The valence and conduction bands of CsCdAuS₂ are separated by 3.06 eV. AuAl has a band gap of 0 eV. It is a metal. AuMn has a band gap of 0 eV. It is a metal. The band gap is 1.63 eV in Tl₂Au₄S₃, against 1.31 eV in Cs₂Au₂I₆. Au₅Ba has no band gap: it is a metal.